[lab-measured] Au0.5Ni0.5 (polycrystal, for Ni): diffusion prefactor D0 = 0.09 cm²/s
[lab-measured] Fe2O3 (R-3c, α-alumina structure, for Fe): diffusion prefactor D0 = 400000 cm²/s
[lab-measured] Fe (γ, for Fe): diffusion prefactor D0 = 0.19 cm²/s
[lab-measured] Si (interstitial mechanism, for Fe): diffusion prefactor D0 = 0.006 cm²/s
[lab-measured] Ti (polycrystal, α, for O, 573 to 1223 K): diffusion prefactor D0 = 0.45 cm²/s
[lab-measured] Be (for Be, in the basal plane, 800 to 1300 K): diffusion prefactor D0 = 0.52 cm²/s
[lab-measured] Hf (Im-3m, polycrystal, β, 97.9% purity, for Hf, 2068 to 2268 K): diffusion prefactor D0 = 0.0012 cm²/s
[lab-measured] TaC (for Ta): diffusion prefactor D0 = 25 cm²/s